Measurements on Ni40Fe10Al50 (Pm-3m, B2, for Ni) yield an activation energy of diffusion of 270 kJ/mol. Measurements on Nb (combined data from several sources, for O, 296 to 1823 K) yield an activation energy of diffusion of 110 kJ/mol. By experiment, one obtains for Mg (for Mg, along c, 773 to 903 K) an activation energy of diffusion of 139 kJ/mol. By experiment, one obtains for Fe0.8Mn0.2 (chemical interdiffusion coefficient, for Mn, 1123 to 1573 K) an activation energy of diffusion of 262 kJ/mol. Measurements on La (β (fcc), for La) yield an activation energy of diffusion of 189 kJ/mol. Measurements on Ta (Im-3m, bcc, for Ta) yield an activation energy of diffusion of 413 kJ/mol. Measurements on Zr0.9646Fe0.0354 (polycrystal, for Zr, 1188 to 1470 K) yield an activation energy of diffusion of 141 kJ/mol.